Values from experiment

Researchers measured Cs2OsBr6 (4f7/2, for Os) and found that its core-level binding energy is 54.1 eV.
Researchers measured NaBiO3 (4f5/2, Bi5+ component; sample also shows Bi3+, for Bi) and found that its core-level binding energy is 165.9 eV.
When Cd (4d5/2, for Cd) is measured, the core-level binding energy is 11 eV.
Researchers measured FeS (standard reference value, for S) and found that its core-level binding energy is 161.6 eV.